Experimental results

In the laboratory, FeCl3 (trigonal) shows a melting point of 580.7 K.
In the laboratory, BeCl2 (cristobalite type) shows a melting point of 678 K.
According to lab measurements, B2O3 (crystalline, not glass) has a melting point of 723 K.
According to lab measurements, N2 (solid) has a melting point of 62.99 K.
According to lab measurements, SiB6 has a melting point of 2220 K.
According to lab measurements, Os has a melting point of 3283 K.
In the laboratory, Al2O3 (ceramic, high-density alumina) shows a melting point of 2323 K.
In the laboratory, Al (polycrystal, commercial purity, 99.5-99.7% Al) shows a melting point of 933 K.
In the laboratory, Rb shows a melting point of 315 K.
In the laboratory, WB4 shows a melting point of 2293 K.
According to lab measurements, Fe(NO3)3(H2O)9 (incongruent) has a melting point of 316 K.
In the laboratory, PbS (cubic) shows a melting point of 1390 K.